Laboratory data

formula, source, static permittivity
"Na0.99Ca0.01Al1.01Si2.99O8 (albite, radio frequencies, natural mineral)", experimental, 5.45
"Pb0.75Ca0.25ZrO3 (ceramic, at 2.4 GHz)", experimental, 167
"SrSO4 (celestine, at about 100 MHz, along b)", experimental, 17.8
"Tm2O3 (polycrystal, 298 K)", experimental, 12.6
"Ba2Sr2Sm2Ti6.5Ta3.5O28.75 (ceramic, at microwave (GHz) frequency)", experimental, 114
"SiO2 (quartz, static)", experimental, 4.3
NH4H2AsO4 (in the basal plane), experimental, 75
"Se (amorphous, 298 K)", experimental, 6.6
"CuFe2O4 (real part, at 6.6 cm wavelength, slowly cooled, 298 K)", experimental, 8.65
"Ba2Ti9O20 (ceramic, at 10.7 GHz, citrate route)", experimental, 37
AgNO3 (300 K), experimental, 9
"NH4NO3 (solid, at 5 to 50 kHz, 322 K)", experimental, 10.7
"HfSe2 (P-3m1, CdI2 type, from oscillator fit to reflectance, in the basal plane, 298 K)", experimental, 38.2
"Na2CO3 (anhydrous, 293 K)", experimental, 8.4
"CaTiO3 (ceramic, at 1 MHz, 355 K)", experimental, 156
"RbCl0.25Br0.75 (Fm-3m, NaCl structure)", experimental, 5.08
"CsH3(SeO3)2 (tensor component eps33, at 100 kHz, 273 K)", experimental, 12
"Bi0.4725Na0.4725Ba0.055TiO3 (film, at 10 or 100 kHz)", experimental, 400
"ZnO (hexagonal (6mm), along c)", experimental, 12.64
"Fe2O3 (hematite, radio frequencies, natural mineral)", experimental, 25
Y2Ba0.7Sr0.3Cu0.5Zn0.5O5 (at 10.1 GHz), experimental, 16.5
"BaTiO3 (ceramic, poled, constant stress, low field, along poling axis)", experimental, 1220
Pb0.88La0.12(Zr0.65Ti0.35)0.97O3 (ceramic), experimental, 2200
"(Ca0.4Sm0.4TiO3)0.5(Li0.5Nd0.5TiO3)0.5 (ceramic, perovskite, at microwave frequency)", experimental, 106